Reported measurements

formula, source, density [g/cm³]
"U2Ti4O12(OH)2 (orthobrannerite, metamict natural mineral)", experimental, 5.46
"Nb2O5 (α, monoclinic)", experimental, 4.55
Ca (at STP), experimental, 1.55
"Ag3AuTe2 (petzite, natural mineral, specific gravity)", experimental, 8.925
"Cs2O (R-3m, powder, anti-CdCl2 type, calculated from measured lattice constants)", experimental, 4.71
"ZnO (P63mc, wurtzite, bulk material)", experimental, 5.67
Ni(BF4)2(H2O)6 (printed as specific gravity), experimental, 2.136
LuB6, experimental, 5.701
"Cu2BaSiSe4 (trigonal, calculated from X-ray cell)", experimental, 5.281
"CaMg(CO3)2 (R-3, dolomite, given as specific gravity)", experimental, 2.87
"HgS (cinnabar, typical value for natural mineral)", experimental, 8.18
Mo2B (tetragonal), experimental, 9.3
"C (P63/mmc, graphite, given as relative density)", experimental, 2.23
"C (graphite, natural mineral, 288 K)", experimental, 2.267
"Na0.65WO3 (cubic, X-ray density)", experimental, 7.255
"PtS (cooperite, tetragonal)", experimental, 10.04
"Mg2(H2O)(BP3O9(OH)4) (orthorhombic, calculated from X-ray cell)", experimental, 2.547
"SrSnO3 (powder, orthorhombic)", experimental, 6.56
"CuTe (orthorhombic, 298 K)", experimental, 7.09
Ti (99.9% purity), experimental, 4.51
"FeAsS (P21/c, arsenopyrite)", experimental, 6.07
"Al0.36Sm3Ge0.98S7 (hexagonal, calculated from X-ray cell)", experimental, 5.065
"KNO3 (from specific gravity, 293 K)", experimental, 2.1
"PBr5 (orthorhombic, 298 K)", experimental, 3.61